In the laboratory, YbF3 (Pnma, YF3 type, average over 9 neighbours, for Yb-F) shows a bond length of 2.3 Å.

In the laboratory, TiO2 (I41/amd, anatase, four shorter bonds of distorted octahedron, for Ti-O) shows a bond length of 1.937 Å.